Values from experiment

According to lab measurements, Ge (for H2) has a heat of adsorption of 145 kJ/mol.